Experimental results

When Cu (99.9% Cu, 973.15 K) is measured, the thermal conductivity is 351 W/(m K).
When SiC is measured, the thermal conductivity is 155 W/(m K).
Researchers measured Ag (1000 K) and found that its thermal conductivity is 383 W/(m K).
Researchers measured Pb0.940Mg0.020Na0.040Te (polycrystal, p-type, approximate, spark plasma sintered, 850 K) and found that its thermal conductivity is 1 W/(m K).
Researchers measured Tl (hexagonal, 293 K) and found that its thermal conductivity is 49 W/(m K).
Researchers measured Ge (p-type, 100 K) and found that its thermal conductivity is 200 W/(m K).
Researchers measured C60 (fullerite C60, 298 K) and found that its thermal conductivity is 0.4 W/(m K).
When Mo (nominal value, reference material for 400-2150 K) is measured, the thermal conductivity is 138 W/(m K).
When Al2O3 (ceramic, electronic substrate) is measured, the thermal conductivity is 30 W/(m K).
Researchers measured TiB2 (ceramic, hexagonal, indicative value, 1273 K) and found that its thermal conductivity is 80 W/(m K).
Researchers measured Cr (973 K) and found that its thermal conductivity is 66 W/(m K).
Researchers measured C (monolayer, graphene, in the basal plane, 325 K) and found that its thermal conductivity is 1800 W/(m K).